Diboron trisulfide (B2S3)'s band gap is around 3.7 eV.

The valence and conduction bands of MgEr2S4 are separated by 2.38 eV.